- Nd2O2CO3 (P63/mmc): density (measured) 5890 kg/m³